Values from experiment

Al2SiO5 (kyanite, natural mineral, specific gravity) | lab-measured | density 3.6 g/cm³
NaAlSiO4 (nepheline, printed as specific gravity) | lab-measured | density 2.6 g/cm³
MnCr2O4 (Fd-3m, spinel) | lab-measured | density 4.97 g/cm³
CrCl3(H2O)6 ([Cr(H2O)4Cl2]Cl·2H2O) | lab-measured | density 1.836 g/cm³
Al (500 K) | lab-measured | density 2.656 g/cm³
Tb3Fe27.2V1.8H5.2 (C2/m, powder) | lab-measured | density 7.916 g/cm³
P2O5 (amorphous, glass, 298 K) | lab-measured | density 2.37 g/cm³
Pm2O3 (P-3m1, A-form (hexagonal)) | lab-measured | density 7.49 g/cm³